[experimental] MgB2 (polycrystal, onset, spark plasma sintered, minor MgO): superconducting temperature = 38.5 K
[experimental] Tl7Sb2 (half of normal resistance lost): superconducting temperature = 5.2 K